- BaF2(HF)3 (at 589 nm, middle principal value): refractive index (experimental) 1.411
- Mn3O4 (I41/amd, at 671 nm, hausmannite, in the basal plane): refractive index (experimental) 2.46
- InAs (at 3444 nm): refractive index (experimental) 3.52
- GaAs (wavelengths above 5 um): refractive index (experimental) 3.3